Laboratory data

By experiment, one obtains for Tl5Te3 (298 K) a standard entropy of 458.6 J/(mol K).
Measurements on P (white (P4), 298.15 K) yield a standard entropy of 41.09 J/(mol K).
Measurements on KHSO4 (298.15 K) yield a standard entropy of 138.1 J/(mol K).
Measurements on CdSO4(H2O) (298.15 K) yield a standard entropy of 154.05 J/(mol K).
Measurements on KH2PO4 (298 K) yield a standard entropy of 135 J/(mol K).
By experiment, one obtains for Ag2S (298 K) a standard entropy of 145.6 J/(mol K).
Measurements on InAs (298 K) yield a standard entropy of 74.7 J/(mol K).
Measurements on MoCl5 (monoclinic, 298 K) yield a standard entropy of 225 J/(mol K).
By experiment, one obtains for Na2SO4 (orthorhombic, 298 K) a standard entropy of 149.58 J/(mol K).
By experiment, one obtains for Ag (298 K) a standard entropy of 42.712 J/(mol K).
Measurements on Ag2S (298 K) yield a standard entropy of 143.6 J/(mol K).
By experiment, one obtains for CdS (P63mc, wurtzite, 298 K) a standard entropy of 71 J/(mol K).
By experiment, one obtains for CrCl2 (298 K) a standard entropy of 114.5 J/(mol K).
By experiment, one obtains for Na2SO4 (298 K) a standard entropy of 150 J/(mol K).
Measurements on VS (P63/mmc, B8, 298 K) yield a standard entropy of 60.7 J/(mol K).
By experiment, one obtains for NiCl2(H2O)6 (monoclinic, 298 K) a standard entropy of 344 J/(mol K).